Values from experiment

MgF2 (P42/mnm, rutile, equatorial bond, four per octahedron, for Mg-F) | experimental | bond length 1.996 Å
Y2O3 (cubic, Y on C2 site, longest bond, for Y-O) | experimental | bond length 2.336 Å